Reported measurements

- Al (for Cu): activation energy of diffusion (lab-measured) 1.4147 eV
- Si (diffusion in hydrogen, only two temperatures, for Tl, 1393 to 1663 K): activation energy of diffusion (lab-measured) 3.7 eV
- CdTe (n-type, below 923 K, for O): activation energy of diffusion (lab-measured) 0.83 eV
- Ni2Si (lattice diffusion, from parabolic silicide growth, for Ni): activation energy of diffusion (lab-measured) 2.48 eV
- Zr2PdH3.2 (LT, above 460 K, high-temperature regime, BPP analysis, for H): activation energy of diffusion (lab-measured) 0.63 eV
- Nb (dilute, for Fe, 1673 to 2323 K): activation energy of diffusion (lab-measured) 3.38 eV
- BaO (component attributed to Ba vacancies, for Ba, 603 to 1353 K): activation energy of diffusion (lab-measured) 0.3 eV
- Si (for Ga, 1373 to 1623 K): activation energy of diffusion (lab-measured) 3.5 eV
- Zr (Im-3m, β (bcc), self-diffusion, component assigned to monovacancy mechanism, for Zr): activation energy of diffusion (lab-measured) 2.67 eV
- Ca (for C): activation energy of diffusion (lab-measured) 1.01 eV
- Co (Fm-3m, polycrystal, fcc, for Co, 1377 to 1679 K): activation energy of diffusion (lab-measured) 2.92 eV
- Nb (bcc, activation enthalpy of Snoek relaxation, interstitial solute jumps, for N): activation energy of diffusion (lab-measured) 1.57 eV
- NaCl (vacancy-pair contribution, for Cl, 793 to 1018 K): activation energy of diffusion (lab-measured) 2.5 eV
- Si (for Sb, 1373 to 1473 K): activation energy of diffusion (lab-measured) 3.65 eV
- Al2O3 (oxygen pressure 0.02 atm, for O, 1773 to 2053 K): activation energy of diffusion (lab-measured) 6.6 eV
- ThO2 (Fm-3m, fluorite, self-diffusion, for O): activation energy of diffusion (lab-measured) 2.8 eV